Experimental results

Researchers measured AsS (realgar (α), 298 K) and found that its formation enthalpy is -36.4 kJ/mol. Researchers measured H2N2O2 (solid, nitroazane, 298.15 K) and found that its formation enthalpy is -89.5 kJ/mol. When SiO2 (coesite, 298 K) is measured, the formation enthalpy is -906.9 kJ/mol. When CaMg(CO3)2 (dolomite, 298 K) is measured, the formation enthalpy is -2314.2 kJ/mol. When FeF3 (powder, 298.15 K) is measured, the formation enthalpy is -1041.8 kJ/mol. When La2O3 (298 K) is measured, the formation enthalpy is -1800 kJ/mol. Researchers measured Fe2(SO4)3 (298.15 K) and found that its formation enthalpy is -2583 kJ/mol. Researchers measured CeN (cubic, 298 K) and found that its formation enthalpy is -326.4 kJ/mol. Researchers measured MgO (298 K) and found that its formation enthalpy is -611.3 kJ/mol. Researchers measured SbOCl (298 K) and found that its formation enthalpy is -380 kJ/mol. When NiSe is measured, the formation enthalpy is -74.893 kJ/mol. Researchers measured PbCl2 (298 K) and found that its formation enthalpy is -360.9 kJ/mol. When TiB (298 K) is measured, the formation enthalpy is -171.4 kJ/mol. When ZnAs2 (298.15 K) is measured, the formation enthalpy is -41.8 kJ/mol. Researchers measured Na3AlF6 and found that its formation enthalpy is -3301.2 kJ/mol. Researchers measured LaCl3 (298.15 K) and found that its formation enthalpy is -1071.1 kJ/mol. When NaAlSiO4 (nepheline, 298 K) is measured, the formation enthalpy is -2095.1 kJ/mol. When SiC is measured, the formation enthalpy is -73 kJ/mol. When Na4V2O7 (298 K) is measured, the formation enthalpy is -2934.7 kJ/mol. When N2H5NO3 (solid) is measured, the formation enthalpy is -250 kJ/mol. Researchers measured Fe4N (298 K) and found that its formation enthalpy is -10.9 kJ/mol. When H4Fe(CN)6 is measured, the formation enthalpy is 462.8 kJ/mol. Researchers measured KCNO (298 K) and found that its formation enthalpy is -419 kJ/mol. Researchers measured Ag7TlS4 (298 K) and found that its formation enthalpy is -184 kJ/mol.